Measured properties

Q: What longitudinal speed of sound has been measured for MgAl2O4 (spinel, along [100])?
A: 8800 m/s.

Task: give the experimental result for Ti2SC (211 MAX phase).
Answer: longitudinal speed of sound 8180 m/s

Q: What longitudinal speed of sound has been measured for Zn4Si2O7(OH)2(H2O) (hemimorphite, near b-c plane; along = direction cosines, along [0.022,0.000,1.000], 298 K)?
A: 5880 m/s.

Task: give the experimental result for Hf (P63/mmc, hcp, 293 K).
Answer: longitudinal speed of sound 3671 m/s

Task: give the experimental result for Zn4Si2O7(OH)2(H2O) (hemimorphite, near a-b plane; along = direction cosines, along [-0.674,-0.738,0.035], 298 K).
Answer: longitudinal speed of sound 5971 m/s

Task: give the experimental result for PbTe (300 K).
Answer: longitudinal speed of sound 2910 m/s

Q: What longitudinal speed of sound has been measured for NaCN (Fm-3m, cubic, NaCl type (NaCN I), along [100], 293 K)?
A: 3981 m/s.

Q: What longitudinal speed of sound has been measured for TiB2 (ceramic)?
A: 10850 m/s.

Task: give the experimental result for SN (along [-202]).
Answer: longitudinal speed of sound 2600 m/s

Task: give the experimental result for Ti2AlN (211 MAX phase).
Answer: longitudinal speed of sound 8700 m/s

Task: give the experimental result for Pt (face-centered cubic).
Answer: longitudinal speed of sound 4075 m/s

Q: What longitudinal speed of sound has been measured for C (Fd-3m, diamond, synthetic type IIa, at 5.41 GHz, along [100], 298 K)?
A: 17542 m/s.

Task: give the experimental result for KAlSi3O8 (orthoclase, average P-wave velocity of mineral).
Answer: longitudinal speed of sound 5800 m/s

Task: give the experimental result for AlN (film).
Answer: longitudinal speed of sound 11300 m/s

Q: What longitudinal speed of sound has been measured for CaSO4(H2O)2 (gypsum, average for the mineral)?
A: 5200 m/s.

Task: give the experimental result for Pb(Sn0.025Sb0.025Ti0.47Zr0.48)O3 (ceramic, hard PZT with 0.4 wt% MnO2 added, before poling, not pore-free).
Answer: longitudinal speed of sound 4319 m/s